compound	unit cell (experimental)
TiCo22B6 (Fm-3m, 298 K)	a = 10.532 Å